{"formula": "AgMg (beta', 350 K)", "source": "measured", "density [g/cm³]": 6.013}
{"formula": "Ca2SiO4 (α, 1773 K)", "source": "measured", "density [g/cm³]": 3.04}
{"formula": "Na2ZrSi4O11 (P-1, vlasovite, triclinic, below 29 C)", "source": "measured", "density [g/cm³]": 3.07}
{"formula": "NH4Cl (powder, CsCl type, 300 K)", "source": "measured", "density [g/cm³]": 1.525}
{"formula": "InLaS3 (Pbam, orthorhombic, directly measured density)", "source": "measured", "density [g/cm³]": 4.73}
{"formula": "MnB2 (hexagonal, theoretical density)", "source": "measured", "density [g/cm³]": 5.34}
{"formula": "Re (P63/mmc, hcp)", "source": "measured", "density [g/cm³]": 20.9}
{"formula": "Mg2Al4O6SiO4 (sapphirine)", "source": "measured", "density [g/cm³]": 3.464}
{"formula": "Pb5(VO4)3Cl (vanadinite)", "source": "measured", "density [g/cm³]": 6.9}
{"formula": "Cs2Sn3Se7 (monoclinic, directly measured, not X-ray density)", "source": "measured", "density [g/cm³]": 3.57}
{"formula": "B (rhombohedral)", "source": "measured", "density [g/cm³]": 2.36}
{"formula": "BaSiF6 (288 K)", "source": "measured", "density [g/cm³]": 4.279}